Measured properties

[experimental] FeTiO3 (Cr2O3 type): melting point = 1643 K
[experimental] Kr (Fm-3m, fcc): melting point = 115 K
[experimental] TaC: melting point = 4189 K
[experimental] W2C (hcp): melting point = 3130 K
[experimental] Pt (fcc): melting point = 2046 K
[experimental] Pd3Sn: melting point = 1601 K
[experimental] Ar (solid): melting point = 83.8 K
[experimental] Al6Si2O13 (mullite): melting point = 2194 K
[experimental] Si (approximate value): melting point = 1680 K
[experimental] TiSi2: melting point = 1811 K
[experimental] Dy(NO3)3(H2O)5 (incongruent): melting point = 363 K
[experimental] Hf: melting point = 2504 K